Laboratory data

Researchers measured HfMoTaTiZr (polycrystal, as cast, 298 K) and found that its Vickers hardness is 542 kgf/mm².